Values from experiment

Experiment gives SiO2 (α-quartz, 298 K) a formation enthalpy of -210.2 kcal/mol. Experiment gives Sb2S3 (Pnma, stibnite) a formation enthalpy of -38.3 kcal/mol. Experiments find that V3Si (Pm-3n, cubic, beta-W type, 298 K) has a formation enthalpy of -36.9 kcal/mol. Experiment gives LiCl (from solid metal and gaseous halogen) a formation enthalpy of -97.6 kcal/mol. Experiments find that KIO3 has a formation enthalpy of -121.7 kcal/mol. Experiments find that Eu2O3 (298 K) has a formation enthalpy of -412.4 kcal/mol. Experiments find that BaO2 (tetragonal, 298 K) has a formation enthalpy of -151.89 kcal/mol. Experiment gives K2B8O13 (polycrystal, 298 K) a formation enthalpy of -1420.9 kcal/mol. Experiments find that K2S (298 K) has a formation enthalpy of -99 kcal/mol. Experiment gives CuCl a formation enthalpy of -32.87 kcal/mol. Experiment gives ScCl3(H2O)6 (298 K) a formation enthalpy of -671.6 kcal/mol. Experiment gives FeBr3 (298 K) a formation enthalpy of -64.1 kcal/mol. Experiments find that MnS2 (298 K) has a formation enthalpy of -49.5 kcal/mol. Experiments find that Zr(OH)4(H2O)2 (298 K) has a formation enthalpy of -554.2 kcal/mol. Experiment gives BaCrO4 (298 K) a formation enthalpy of -348.8 kcal/mol. Experiments find that Ca4Al6Si6O24(CO3) (meionite) has a formation enthalpy of -3321.6 kcal/mol.